Values from experiment

composition	refractive index (measured)
KCl (infrared window material, rounded)	1.5